Measured properties

According to lab measurements, Ba8Pd3.8Ge42.2 (calorimetric) has a Debye temperature of 226 K.
In the laboratory, Al (approximate, fit to specific heat, calorimetric) shows a Debye temperature of 390 K.
According to lab measurements, Ta has a Debye temperature of 253 K.
According to lab measurements, Eu0.96Fe4Sb12 (Im-3, filled skutterudite, fitted together with an Einstein mode, calorimetric) has a Debye temperature of 348 K.
According to lab measurements, Na0.9Mo6O17 (calorimetric) has a Debye temperature of 290 K.
According to lab measurements, Au (fitted to entropy at T, calorimetric, 300 K) has a Debye temperature of 167 K.
According to lab measurements, C (graphite, approximate) has a Debye temperature of 770 K.
According to lab measurements, Hg (solid, from measurements near half the Debye temperature) has a Debye temperature of 100 K.